[lab-measured] PbWO4 (298 K): heat capacity = 29 cal/(mol K)
[lab-measured] Bi0.4La0.1Ca0.5MnO3 (orthorhombic, 300 to 390 K): heat capacity = 27 cal/(mol K)
[lab-measured] S (1860s value): heat capacity = 5.4 cal/(mol K)
[lab-measured] Gd (hcp, 298 K): heat capacity = 8.9 cal/(mol K)
[lab-measured] GdCl3 (298 K): heat capacity = 23 cal/(mol K)
[lab-measured] Sn (white tin (tetragonal), 293 K): heat capacity = 6.5 cal/(mol K)
[lab-measured] CuFeO2 (298 K): heat capacity = 19 cal/(mol K)
[lab-measured] Cr2O3 (tabulated as Cv, said usable as Cp, 300 K): heat capacity = 26 cal/(mol K)
[lab-measured] SrI2(H2O)2 (275 to 336 K): heat capacity = 39 cal/(mol K)